The conduction band of BaSnS2 lies 2.4 eV above its valence band. For Ba5Ta4O15, $E_g$ = 3.9 eV.